Reported measurements

formula	Poisson's ratio (experimental)
Y2O3 (Ia-3, cubic)	0.3
TiB2 (ceramic, about 1% porous, derived from measured sound speeds)	0.097
K (bcc, tension along [111], derived from measured elastic constants, along [111], 298 K)	0.23
Sr (polycrystal, fcc)	0.28
Si3N4 (P63/m, β, 298 K)	0.29
Al67Mn8Ti25 (Pm-3m, L1_2)	0.11
Si (isotropic aggregate from single-crystal elastic constants)	0.22
TiAl (γ)	0.24
Ca6Al2(SO4)3(OH)12(H2O)26 (ettringite)	0.34
Mo (isotropic-solid value)	0.3
NaCl (adiabatic, Hill average of single-crystal elastic constants, 298 K)	0.25
SiC (ceramic, α, sintered)	0.16